Experimental results

Experiment gives Nb (wire) a work function of 4.01 eV. Experiments find that Cu (average of literature values) has a work function of 4.45 eV. Experiments find that Pd (polycrystal) has a work function of 5.22 eV. Experiments find that Cd (average of reported values) has a work function of 4.1 eV. Experiments find that W (Richardson plot value, temperature dependence neglected) has a work function of 4.52 eV. Experiments find that Al (Fm-3m, α-Al, fcc) has a work function of 4.28 eV. Experiments find that Ru (metallic Ru on electrode surface) has a work function of 4.6 eV. Experiment gives CuSbS2 (not thermally treated, after in vacuo surface cleaning, residual Na and oxide) a work function of 4.82 eV.